Experimental results

composition & method & diffusion prefactor D0 [cm²/s] \\
\hline
Nb (bcc, high-temperature Arrhenius regime, above room-temperature bend, for H) & experiment & 0.0005 \\
Ti (alpha, for P, along c, 973 to 1123 K) & experiment & 4.7 \\
Fe3Al (A2/B2, approximate composition, for Zn) & experiment & 1.8 \\
Fe (δ, for O) & experiment & 0.037 \\
Th (polycrystal, β, for Co) & experiment & 0.004 \\
Zn (hcp, self-diffusion, for Zn, along c) & experiment & 0.13 \\
ZnO (powder, in zinc vapour, for Zn, 993 to 1113 K) & experiment & 0.4 \\
Au (for In, 973 to 1278 K) & experiment & 0.075 \\
Ni (fcc, divacancy term of two-exponential fit, for Ni) & experiment & 37 \\
KCl (vacancy-pair contribution, for Cl, 833 to 1033 K) & experiment & 8600 \\
Ag (for Ag, 903 to 1208 K) & experiment & 0.4 \\
Ni0.8321Mo0.1679 (for Co, 1323 to 1523 K) & experiment & 0.046 \\
Si (substitutional diffusion, intrinsic, for Sb) & experiment & 0.21 \\
Ni0.67Cr0.33 (fcc, for Cr) & experiment & 3.2 \\
Ni0.904Ti0.096 (for Fe, 1223 to 1523 K) & experiment & 16 \\
KCl (for Tl, 730 to 1000 K) & experiment & 0.0013 \\